Values from experiment

composition, source, density [g/cm³]
Se (trigonal), experimental, 4.8